Values from experiment

Task: give the experimental result for FeS2 (Pnnm, marcasite, specific gravity).
Answer: density 4.9 g/cm³